According to lab measurements, GaP (p-type, cyclotron mass, B along [111], heavy holes, 77 K) has a hole mass of 0.56 m_e.